- Be3Al2Si6O18 (beryl, specific gravity): density (experimental) 2.75 g/cm³
- Cu2SiS3 (wurtzite, high-temperature allotrope, 300 K): density (experimental) 3.81 g/cm³
- Cs4Sn2Te7 (monoclinic, directly measured): density (experimental) 4.62 g/cm³
- Th (298 K): density (experimental) 11.73 g/cm³
- NbC (Fm-3m, powder, NaCl type, 301 K): density (experimental) 7.796 g/cm³
- PaH3 (Pm-3n, β (β-W type)): density (experimental) 10.58 g/cm³
- Tl (hcp (α)): density (experimental) 11.85 g/cm³
- NbBr4 (orthorhombic, X-ray density): density (experimental) 4.86 g/cm³
- Na4ZrSi6O16(H2O)2 (terskite): density (experimental) 2.71 g/cm³
- Cu6SnMoS8 (hemusite, calculated from X-ray cell): density (experimental) 4.469 g/cm³
- HgSb4S8 (livingstonite): density (experimental) 4.81 g/cm³
- MgSrSnSe4 (orthorhombic, X-ray density): density (experimental) 4.554 g/cm³
- CaFeSiO4 (Pnma, kirschsteinite, olivine type, synthetic, from X-ray cell): density (experimental) 3.56 g/cm³
- AsS (P21/c, realgar): density (experimental) 3.59 g/cm³
- EuCl3 (hexagonal, 298 K): density (experimental) 4.41 g/cm³
- Nb2N: density (experimental) 8.31 g/cm³
- SbI3 (rhombohedral, 298 K): density (experimental) 4.92 g/cm³
- Mg2Al4Si5O18 (cordierite): density (experimental) 2.513 g/cm³
- Al2Si2O5(OH)4 (kaolinite, natural mineral, specific gravity): density (experimental) 2.6 g/cm³
- Nb (293 K): density (experimental) 8.569 g/cm³
- TiC (face-centred cubic): density (experimental) 4.99 g/cm³
- Sb (300 K): density (experimental) 6.86 g/cm³
- Be (at 273 or 293 K): density (experimental) 1.86 g/cm³
- Ca3Cr2Si3O12 (uvarovite, X-ray density, synthetic end member): density (experimental) 3.85 g/cm³